By experiment, one obtains for Ge2Sb2.5Te5 (film, at 650 nm, crystallised state) an extinction coefficient of 4.23.

Measurements on GaAs (at 532 nm) yield an extinction coefficient of 0.34.

Measurements on PbTe (at 165.3 nm) yield an extinction coefficient of 0.92.

By experiment, one obtains for Al (film, at 635.8 nm, evaporated in ultrahigh vacuum, unoxidized, 298 K) an extinction coefficient of 7.37.

Measurements on Ag (at 226 nm, polished) yield an extinction coefficient of 1.107.

Measurements on Si (at 310 nm) yield an extinction coefficient of 3.58.

By experiment, one obtains for CN0.4 (amorphous, film, at 1771 nm, ion-beam deposited at 200 eV, 298 K) an extinction coefficient of 0.1.

By experiment, one obtains for Si (at 450 nm) an extinction coefficient of 0.07.